Laboratory data

| formula | electron mobility [cm²/(V s)], measured |
|---|---|
| PbTe (approximate, 298 K) | 1700 |